composition, source, Vickers hardness [kgf/mm²]
"FeS2 (marcasite, natural mineral, mean of reported values)", measured, 1120
"CoB (film, boride layer grown by boriding the metal)", measured, 1850
"CdSiP2 (chalcopyrite, microhardness, load 0.2-0.5 N)", measured, 920
"SiC (ceramic, commercial sintered ceramic)", measured, 2800